Measurements on Te (at 640 nm, tellurium, R1 of bireflectance pair, polished section) yield a reflectance of 54.5 %.